Experimental results

Be (polycrystal, mirror-grade, indicative value, 298 K) by measurement -> linear thermal expansion coefficient 11.3 10⁻⁶/K
Ni3Sn4 by measurement -> linear thermal expansion coefficient 14.6 10⁻⁶/K
Nd (15.05 K) by measurement -> linear thermal expansion coefficient 3.17 10⁻⁶/K
Pb (273 to 373 K) by measurement -> linear thermal expansion coefficient 27.09 10⁻⁶/K